When Pb(Zr0.975Ti0.025)O3 (ceramic, doped with 1 wt% Nb2O5, poled, 295 K) is measured, the static permittivity is 250.
When PbZr0.6Ti0.4O3 (film, perovskite, sputtered film) is measured, the static permittivity is 751.
When SrSO4 (celestine, at about 100 MHz, along c) is measured, the static permittivity is 8.3.
Researchers measured BiI3 (along c) and found that its static permittivity is 8.6.
Researchers measured MgO (periclase, 100 Hz to 100 MHz, 298 K) and found that its static permittivity is 9.65.
When BeO (ceramic, at 10 GHz, 99.5% purity, 298 K) is measured, the static permittivity is 6.6.
Researchers measured Mg2Al4Si5O18 (ceramic, cordierite, at 8.5 GHz, density 2.44 g/cm3) and found that its static permittivity is 4.75.
Researchers measured SiO2 (amorphous, fused silica, at 100 Hz, 298 K) and found that its static permittivity is 3.9.